Laboratory data

Ge (acceptor, low concentration, for Cu) by measurement -> defect level above the valence band 0.04 eV